Laboratory data

[experimental] ZnSO4(H2O)7 (at 589 nm, greatest principal value): refractive index = 1.4836
[experimental] Al(SO4)F(H2O)5 (Pbca, at 589 nm, khademite, least principal value): refractive index = 1.44
[experimental] LiYF4 (along c, 298 K): refractive index = 1.47
[experimental] CaF2 (Fm-3m, at 760.82 nm, fluorite, relative to air): refractive index = 1.431
[experimental] KAlSi3O8 (adularia, red light, greatest principal value): refractive index = 1.524
[experimental] (NH4)Fe3(SO4)2(OH)6 (R3m, at 589 nm, ammoniojarosite, in the basal plane): refractive index = 1.8
[experimental] GaAs (at 1300 nm): refractive index = 3.413
[experimental] Sb2O3 (Pccn, at 589 nm, valentinite, least principal value): refractive index = 2.18
[experimental] InP (F-43m, zincblende, at the bandgap wavelength): refractive index = 3.45
[experimental] CuGaS2 (at 10600 nm, along c): refractive index = 2.4201
[experimental] PbSO4 (at 589 nm, anglesite, mineral): refractive index = 1.88
[experimental] Al2O3 (at 589 nm, corundum, greatest principal value): refractive index = 1.77
[experimental] HCa2Fe2(SiO3)5 (at 589 nm, greatest principal value): refractive index = 1.753
[experimental] MnCO3 (R-3c, at 589 nm, rhodochrosite, along c): refractive index = 1.597
[experimental] Ca2Al2.19Fe0.81Si3O12(OH) (at 589 nm, epidote, greatest principal value): refractive index = 1.771
[experimental] CaSiO3 (at 589 nm, pseudowollastonite, in the basal plane): refractive index = 1.61
[experimental] PbWO4 (at 589 nm, stolzite, least principal value): refractive index = 2.19
[experimental] Ca2.36Na0.82K0.33Al5.58Si12.35O36(H2O)16.14 (levyne, in the basal plane): refractive index = 1.489
[experimental] Sb2O3 (at 589 nm, senarmontite, cubic): refractive index = 2.087
[experimental] KNbO3 (at 633 nm): refractive index = 2.2
[experimental] Ba2NaNb5O15 (at 633 nm, along b): refractive index = 2.3205
[experimental] La2(CO3)3(H2O)9 (at 589 nm, lanthanite, least principal value): refractive index = 1.52
[experimental] K2Ce(NO3)5(H2O)2 (at 365 nm, middle principal value): refractive index = 1.5912
[experimental] ZnS (film, at 2000 nm): refractive index = 2.2
[experimental] V2O5 (film, sputtered film, visible range): refractive index = 2.43
[experimental] ZrSi2: refractive index = 3.544
[experimental] AlN (at 589 nm): refractive index = 2.154
[experimental] Be2SiO4 (rhombohedral, anisotropic): refractive index = 1.66
[experimental] B(OH)3 (at 589 nm, sassolite, middle principal value): refractive index = 1.461
[experimental] CaSiO3 (at 589 nm, β, wollastonite, triclinic, greatest principal value): refractive index = 1.6265
[experimental] Rb2Mn(SO4)2(H2O)6 (at 589 nm, least principal value): refractive index = 1.4764
[experimental] Pt (at 630 nm): refractive index = 2.16